Measurements on Sm (298 K) yield a density of 7.54 g/cm³.
By experiment, one obtains for SrCl2 (cubic) a density of 3.05 g/cm³.
By experiment, one obtains for Nd6CoGe2S14 (hexagonal, X-ray density) a density of 4.967 g/cm³.
By experiment, one obtains for NiF2 (P42/mnm, rutile) a density of 4.82 g/cm³.
Measurements on Fe2(SO4)3(H2O)9 (paracoquimbite, calculated from measured cell) yield a density of 2.115 g/cm³.
Measurements on MgCaB6O11(H2O)6 (hydroboracite, 293 K) yield a density of 2.167 g/cm³.
By experiment, one obtains for CrCl3(H2O)6 ([Cr(H2O)4Cl2]Cl.2H2O) a density of 1.836 g/cm³.
Measurements on ZnTe (cubic, 298 K) yield a density of 5.72 g/cm³.
Measurements on TbN (cubic, theoretical (fully dense) density) yield a density of 9.57 g/cm³.
Measurements on MnO(OH) (manganite) yield a density of 4.35 g/cm³.
By experiment, one obtains for RbI (220 K) a density of 3.585 g/cm³.
Measurements on CoSO4(H2O)6 (moorhouseite, monoclinic) yield a density of 1.97 g/cm³.
By experiment, one obtains for Yb0.5Eu0.5Fe2O4 (R-3m, directly measured, not X-ray density) a density of 6.6 g/cm³.
Measurements on Ni49Fe29P14B6Si2 (amorphous) yield a density of 7.65 g/cm³.
By experiment, one obtains for PuCl3 (hexagonal, 298 K) a density of 5.71 g/cm³.
Measurements on (CaO)3(Al2O3)(CaCO3)(H2O)11 yield a density of 2.14 g/cm³.
Measurements on Li5Sn2 (R-3m, rhombohedral) yield a density of 3.54 g/cm³.
Measurements on Na4Al3Si3O12Cl (sodalite, specific gravity) yield a density of 2.24 g/cm³.
Measurements on Pb3Bi2S6 (xilingolite, directly measured) yield a density of 7.08 g/cm³.
Measurements on NH4I (NaCl type, 293 K) yield a density of 2.52 g/cm³.
Measurements on TaSi2 yield a density of 9.06 g/cm³.
By experiment, one obtains for Ca3N2 (α) a density of 2.67 g/cm³.
Measurements on K (printed as specific gravity) yield a density of 0.862 g/cm³.
By experiment, one obtains for Cu(BF4)2(H2O)6 a density of 2.253 g/cm³.